Experiments find that Zn0.96Co0.04O (insulating, 4 at.% Co-doped ZnO) has a saturation moment per atom of 0.122 μB. Experiment gives DyCo4B a saturation moment per atom of 0.977 μB. Experiments find that Ni0.98Al0.02 has a saturation moment per atom of 0.54 μB. Experiments find that NiFe2O4 (inverse spinel, 0 K) has a saturation moment per atom of 0.343 μB. Experiment gives Sm3Fe5O12 (Ia-3d, garnet, spontaneous moment extrapolated to 0 K, 0 K) a saturation moment per atom of 0.235 μB. Experiments find that Tb (extrapolated to 0 K) has a saturation moment per atom of 9.34 μB. Experiments find that Gd3Fe5O12 has a saturation moment per atom of 0.76 μB. Experiment gives CuCr2O4 (spinel, at 10 kOe, 4.2 K) a saturation moment per atom of 0.103 μB. Experiments find that GdNi5 (P6/mmm, CaCu5 type, 1.4 K) has a saturation moment per atom of 1.02 μB. Experiment gives Co2MnGe (film, 16 nm film on V, prepared at 300 C, moment reduced by site disorder, 4 K) a saturation moment per atom of 0.745 μB. Experiment gives CrBr3 (4.2 K) a saturation moment per atom of 0.75 μB. Experiment gives Ba2Cu2Fe12O22 (Y-type hexaferrite, 0 K) a saturation moment per atom of 0.187 μB. Experiment gives Fe80P16C3B1 (amorphous, as-quenched, at 9 kOe, 4.2 K) a saturation moment per atom of 1.7 μB. Experiment gives Fe (bulk, approximate value) a saturation moment per atom of 2.2 μB. Experiment gives Dy6Mn23 a saturation moment per atom of 1.78 μB. Experiment gives Cu2MnAl (extrapolated to 0 K, 0 K) a saturation moment per atom of 1 μB. Experiment gives MnFe2O4 (spinel, fast cooled under 60 kbar, 4.1 K) a saturation moment per atom of 0.631 μB. Experiments find that Co2MnGa has a saturation moment per atom of 1.02 μB. Experiment gives Ni0.704Cu0.296 (average moment per Ni atom) a saturation moment per atom of 0.28 μB. Experiments find that CdCr2S4 (Fd-3m, spinel, vapor transport grown, 4.2 K) has a saturation moment per atom of 0.793 μB. Experiment gives NdFe10Si2 (I4/mmm, ThMn12 type, 77 K) a saturation moment per atom of 1.52 μB. Experiment gives CoFe2O4 (Fd-3m, powder, spinel, quenched from 1200 °C) a saturation moment per atom of 0.557 μB. Experiment gives PtNFe3 a saturation moment per atom of 1.55 μB. Experiment gives Ni (crystalline metal) a saturation moment per atom of 0.6 μB.